compound & method & monoclinic angle β [°] \\
\hline
Al2Si2O5(OH)4 (dickite, one of two cell settings listed) & experiment & 103.58 \\
PaOBr3 & experiment & 113.67 \\
(VO)2(P2O7) (monoclinic) & experiment & 89.975 \\
La5Ti5O17 & experiment & 97.17 \\
CaAl2Si4O12(H2O)4 (laumontite) & experiment & 111.5 \\
Ca3Fe4(OH)6(H2O)3(AsO4)4 (arseniosiderite) & experiment & 96 \\
Fe8.91Ni0.25S10 (pyrrhotite-5C, 100 K) & experiment & 89.897 \\
Na3Sr(PO4)(CO3) (crawfordite) & experiment & 89.98 \\